## InAlMnO4 (R-3m, (1,1)-type)
Experimental results
unit cell: c = 26.21 Å

## Ce2S3 (I-43d, deficit Th3P4 type)
Experimental results
unit cell: a = 8.634 Å

## NaTiV(PO4)3 (powder, NASICON)
Experimental results
unit cell: a = 8.46 Å, c = 21.619 Å

## Pr (Im-3m, β, bcc, high-temperature phase)
Experimental results
unit cell: a = 4.13 Å

## NdMnO2.97 (orthorhombic perovskite, quenched from 1200 C)
Experimental results
unit cell: a = 5.414 Å, b = 5.811 Å, c = 7.558 Å

## KNH2 (Fm-3m, γ)
Experimental results
unit cell: a = 6.109 Å

## TmGaCuO4 (R-3m, (1,1)-type)
Experimental results
unit cell: a = 3.473 Å, c = 24.16 Å

## MgMoO4(H2O)2 (powder)
Experimental results
unit cell: a = 8.579 Å, b = 10.196 Å, c = 5.908 Å

## TaSi2 (hexagonal)
Experimental results
unit cell: c = 6.57 Å

## Rb2MnF5 (tetragonal)
Experimental results
unit cell: a = 6.1 Å, c = 4.14 Å

## ZrZn2 (Fd-3m, MgCu2 (C15) type, at 35 at.% Zr)
Experimental results
unit cell: a = 7.396 Å

## TiPd3 (P63/mmc, D0_24)
Experimental results
unit cell: a = 5.48 Å, c = 8.96 Å